Measured properties

compound	melting point (experimental) [°C]
SbI3 (R-3, trigonal (red), AsI3 type)	170